{"formula": "Ag (isothermal, converted from adiabatic, 700 K)", "source": "experimental", "bulk modulus [GPa]": 85.1}
{"formula": "Ge2Sb2Te5 (fcc (metastable), second-order Birch-Murnaghan fit, K' fixed at 4, 298 K)", "source": "experimental", "bulk modulus [GPa]": 39}
{"formula": "Fe (α (bcc), pressure derivative assumed 4)", "source": "experimental", "bulk modulus [GPa]": 164}
{"formula": "MgO (Fm-3m, rock salt, isothermal, from single-crystal constants, 300 K)", "source": "experimental", "bulk modulus [GPa]": 160.54}
{"formula": "Fe2SiO4 (Pnma, fayalite, adiabatic, recommended average of several measurements, 298 K)", "source": "experimental", "bulk modulus [GPa]": 134}
{"formula": "BeSe", "source": "experimental", "bulk modulus [GPa]": 92.2}
{"formula": "Pb0.965Tl0.035 (from single-crystal elastic constants, 77 K)", "source": "experimental", "bulk modulus [GPa]": 47.4}
{"formula": "CaMgSi2O6 (diopside)", "source": "experimental", "bulk modulus [GPa]": 113}
{"formula": "Gd (isothermal)", "source": "experimental", "bulk modulus [GPa]": 35.5}
{"formula": "SiO2 (polycrystal, trigonal, 293 K)", "source": "experimental", "bulk modulus [GPa]": 38}
{"formula": "HgTe (F-43m, cubic ZnS type, mean cation polyhedral modulus, equals crystal's by symmetry)", "source": "experimental", "bulk modulus [GPa]": 44}
{"formula": "TeO2 (orthorhombic)", "source": "experimental", "bulk modulus [GPa]": 51.3}
{"formula": "CaCO3 (calcite, isotropic polycrystal average)", "source": "experimental", "bulk modulus [GPa]": 76.8}
{"formula": "ZnSe (F-43m)", "source": "experimental", "bulk modulus [GPa]": 61.8}
{"formula": "NaCl (Fm-3m, rock salt, adiabatic, 295 K)", "source": "experimental", "bulk modulus [GPa]": 25.03}
{"formula": "Mg2SiO4 (forsterite, adiabatic)", "source": "experimental", "bulk modulus [GPa]": 128.2}
{"formula": "Ti (hexagonal, from single-crystal elastic constants, Voigt and Reuss equal, 623 K)", "source": "experimental", "bulk modulus [GPa]": 103}
{"formula": "MgO (adiabatic, 300 K)", "source": "experimental", "bulk modulus [GPa]": 162.5}
{"formula": "RbI (Fm-3m, rock-salt)", "source": "experimental", "bulk modulus [GPa]": 11.1}
{"formula": "KF", "source": "experimental", "bulk modulus [GPa]": 31.7}
{"formula": "KAlSi3O8 (microcline, adiabatic, Voigt-Reuss-Hill average, 298 K)", "source": "experimental", "bulk modulus [GPa]": 55.4}
{"formula": "Al2SiO5 (P-1, kyanite, K' = 4)", "source": "experimental", "bulk modulus [GPa]": 193}
{"formula": "Na (adiabatic, 299 K)", "source": "experimental", "bulk modulus [GPa]": 6.767}
{"formula": "FeCO3 (siderite, 300 K)", "source": "experimental", "bulk modulus [GPa]": 117}
{"formula": "SiO2 (stishovite, 300 K)", "source": "experimental", "bulk modulus [GPa]": 306}
{"formula": "LiIn", "source": "experimental", "bulk modulus [GPa]": 47}
{"formula": "Fe (ε, high-pressure phase, extrapolated to zero pressure, 298 K)", "source": "experimental", "bulk modulus [GPa]": 165}
{"formula": "SiO2 (quartz, isothermal)", "source": "experimental", "bulk modulus [GPa]": 36.4}
{"formula": "Pd (Fm-3m, fcc)", "source": "experimental", "bulk modulus [GPa]": 184}
{"formula": "KCl (Fm-3m, NaCl structure)", "source": "experimental", "bulk modulus [GPa]": 17.35}
{"formula": "CsCl (Pm-3m, CsCl structure, 298 K)", "source": "experimental", "bulk modulus [GPa]": 18.27}
{"formula": "Mg3.66Al0.68Si3.66O12 (majorite-pyrope garnet, adiabatic, 298 K)", "source": "experimental", "bulk modulus [GPa]": 172}